Measured properties

formula	Néel temperature (experimental) [K]
CeC2	33
MgV2O4 (Fd-3m, spinel)	45